Q: What static permittivity has been measured for CdS (hexagonal, 6mm, clamped, in the basal plane)?
A: 8.

Q: What static permittivity has been measured for Hf0.25Zr0.75TiO4 (ceramic, furnace-cooled (low) form)?
A: 42.4.

Task: give the experimental result for Ag3AsS3 (proustite, constant stress, along c).
Answer: static permittivity 20

Task: give the experimental result for Sr11Ce2Ti14O43 (ceramic, microwave frequency).
Answer: static permittivity 185

Q: What static permittivity has been measured for SiO2 (tensor component 22, at 94 GHz, in the basal plane, 298 K)?
A: 4.41.

Q: What static permittivity has been measured for CdS (hexagonal 6mm, clamped, along c)?
A: 9.53.

Task: give the experimental result for Pb(Zn0.33333Nb0.66667)0.92Ti0.08O3 (along [111], 298 K).
Answer: static permittivity 1000

Q: What static permittivity has been measured for C (diamond, 500 to 3000 Hz, 293 K)?
A: 5.68.

Q: What static permittivity has been measured for Sn2P2S6 (ferroelectric, eps11, at 1 kHz, nominally pure yellow crystal, along x-axis, 298 K)?
A: 230.

Task: give the experimental result for LaAlO3.
Answer: static permittivity 25.1

Task: give the experimental result for CaZrO3 (perovskite, at microwave frequency).
Answer: static permittivity 30

Task: give the experimental result for AlSb (F-43m, zincblende, low frequency).
Answer: static permittivity 11.22

Q: What static permittivity has been measured for CdS (along c, 300 K)?
A: 8.73.

Task: give the experimental result for FeO (at 100 MHz, 288 K).
Answer: static permittivity 14.2

Q: What static permittivity has been measured for Dy2TiO5 (film, reactively sputtered gate dielectric)?
A: 19.3.

Q: What static permittivity has been measured for ZnS (F-43m, sphalerite, at radio frequencies)?
A: 7.9.